## NdCo4B (P6/mmm, 6i site, for Co, 2 K)
Experimental results
ordered moment: 0.6 μB

## Er6Mn23 (Fm-3m, powder, Th6Mn23 type, 32f2 site, for Mn, 4.2 K)
Experimental results
ordered moment: 1.5 μB

## NdMn2O5 (Mn4+ site, helical order, for Mn, 1.5 K)
Experimental results
ordered moment: 2.9 μB

## CoAl0.5Fe1.5O4 (Fd-3m, powder, spinel, Fe3+ on octahedral B site, for Fe, 295 K)
Experimental results
ordered moment: 3.8 μB